Mg2SiO4 (forsterite, 298 K) | lab-measured | elastic constant C55 82 GPa
(NH4)2SO4 (orthorhombic, 293 K) | lab-measured | elastic constant C55 7.2 GPa
LiGaO2 | lab-measured | elastic constant C55 47 GPa
Co2SiO4 (olivine, 298 K) | lab-measured | elastic constant C55 64 GPa
KAlSi3O8 (microcline, 298 K) | lab-measured | elastic constant C55 24 GPa
Mn2SiO4 (300 K) | lab-measured | elastic constant C55 56 GPa
P (black phosphorus, axis 1 armchair, 3 layer normal) | lab-measured | elastic constant C55 5.5 GPa
CuGeO3 (300 K) | lab-measured | elastic constant C55 35 GPa
Al5SiO9.5 (mullite, 298 K) | lab-measured | elastic constant C55 78 GPa
FeSO4(H2O)7 (monoclinic, unique axis along z) | lab-measured | elastic constant C55 9.6 GPa
CaCO3 (aragonite, 298 K) | lab-measured | elastic constant C55 26 GPa
KNbO3 (constant electric field, 298 K) | lab-measured | elastic constant C55 28 GPa
AlN (P63mc, film, wurtzite, epitaxial, dc magnetron sputtered on (0001) Al2O3) | lab-measured | elastic constant C55 118 GPa